compound & method & formation enthalpy [kJ/mol] \\
\hline
BaS2O8(H2O)4 (298.15 K) & experiment & -3090 \\
LaCl3(H2O)7 & experiment & -3180 \\
Cu2TlTe2 (298 K) & experiment & -92 \\
CaS (cubic) & experiment & -482 \\
Li2WO4 (trigonal) & experiment & -1600 \\
Fe2O3 (hematite, 298 K) & experiment & -823 \\
Ti2O3 (s-A (low-temperature), 298 K) & experiment & -1520 \\
MoO2 (monoclinic, 298 K) & experiment & -590 \\